H2O (hexagonal ice) was studied experimentally, and its transverse speed of sound equals 2 km/s.
Mg (293 K) was studied experimentally, and its transverse speed of sound equals 3.1 km/s.
As measured, KI (Fm-3m, rock salt, Hill average of single-crystal constants, 300 K) is found to have a transverse speed of sound of 1.4 km/s.
Mg0.85Fe0.15SiO3 (orthopyroxene, displacement along [1-10], along [110]) was studied experimentally, and its transverse speed of sound equals 4.3 km/s.
As measured, Mg1.86Fe0.14SiO4 (olivine, displacement along [001], along [110]) is found to have a transverse speed of sound of 4.6 km/s.
Mg0.8Fe0.2SiO3 (bronzite (orthopyroxene), displacement along [010], along [001]) was studied experimentally, and its transverse speed of sound equals 4.9 km/s.
As measured, ZnS (sphalerite, isotropic polycrystalline average) is found to have a transverse speed of sound of 2.8 km/s.
As measured, TlGaSe2 (along [100], 293 K) is found to have a transverse speed of sound of 0.77 km/s.
RbCaF3 (Pm-3m, perovskite, Hill average of measured single-crystal constants, 298 K) was studied experimentally, and its transverse speed of sound equals 2.8 km/s.
As measured, Mg0.8Fe0.2O (magnesiowüstite) is found to have a transverse speed of sound of 5.1 km/s.
(ZrO2)0.835(Y2O3)0.165 (Fm-3m, fluorite, Hill average from single-crystal constants, 298 K) was studied experimentally, and its transverse speed of sound equals 3.9 km/s.
GaAs (along [100], 293 K) was studied experimentally, and its transverse speed of sound equals 3.3 km/s.
As2Se3 (amorphous, 290 K) was studied experimentally, and its transverse speed of sound equals 1.3 km/s.
NH4Br (solid, polarized along [1-10], along [110], 293 K) was studied experimentally, and its transverse speed of sound equals 2.2 km/s.
As measured, CaO (Fm-3m, polycrystal, rock salt) is found to have a transverse speed of sound of 4.9 km/s.
As measured, MnO (isotropic average from elastic moduli, 400 K) is found to have a transverse speed of sound of 3.5 km/s.